When K0.67Ba0.33Ga1.33Ge2.67O8 (ceramic, microwave frequency) is measured, the static permittivity is 5.9.

When Pb0.88La0.12(Zr0.7Ti0.3)0.97O3 (ceramic, fired at 1350 C, after 4 kV/mm DC treatment, 298 K) is measured, the static permittivity is 2957.

When CaF2 is measured, the static permittivity is 6.81.

When Ba4Nd7Bi2.3333Ti18O54 (ceramic, at microwave frequency) is measured, the static permittivity is 94.6.

Researchers measured DyBa2SnO5.5 (ceramic, complex cubic perovskite, at 13 MHz, approximate, sintered pellet) and found that its static permittivity is 11.

Researchers measured SiO2 (amorphous, glass, at 10 GHz, 293 K) and found that its static permittivity is 3.82.

Researchers measured K0.44Na0.52Li0.04Nb0.84Ta0.1Sb0.06O3 (ceramic, textured, at 1 kHz) and found that its static permittivity is 1570.

When ZnS (film, evaporated, 298 K) is measured, the static permittivity is 8.2.

When PbS (Fm-3m, rock salt, 300 K) is measured, the static permittivity is 190.

Researchers measured C (Fd-3m, diamond, low infrared) and found that its static permittivity is 5.7.

When SiO (amorphous) is measured, the static permittivity is 5.

When Pb(Ti0.48Zr0.52)O3 (ceramic, tetragonal perovskite, clamped, perpendicular to poling axis) is measured, the static permittivity is 612.

Researchers measured SrLaAlO4 (at 12 GHz, in the basal plane, 297 K) and found that its static permittivity is 16.85.

Researchers measured Sr2ErSbO6 (tetragonal, at 1 MHz) and found that its static permittivity is 11.1.

When KAlSi3O8 (orthoclase, at 1 MHz) is measured, the static permittivity is 5.6.

Researchers measured KAl3Si3O10(OH)2 (muscovite, at 50 Hz to 100 MHz, 293 K) and found that its static permittivity is 7.